Experimental results

composition & method & diffusion prefactor D0 [cm²/s] \\
\hline
Fe (Im-3m, polycrystal, α, bcc, for Fe, 1082 to 1162 K) & experiment & 5.4 \\
Nb (polycrystal, for U, 1773 to 2273 K) & experiment & 0.089 \\